Values from experiment

compound	heat of fusion (measured) [kJ/mol]
CsNO3	13.8
NaAlSi2O6 (metastable congruent melting)	59.3